Reported measurements

In the laboratory, La0.4Eu0.15Ca0.3Sr0.15MnO3 (Pnma, ceramic, orthorhombic perovskite) shows a Curie temperature of 130 K.
In the laboratory, CoV2O4 (Fd-3m, spinel) shows a Curie temperature of 145 K.
According to lab measurements, FeCr2S4 has a Curie temperature of 165 K.
According to lab measurements, Pr0.5Na0.05Sr0.45MnO3 has a Curie temperature of 270 K.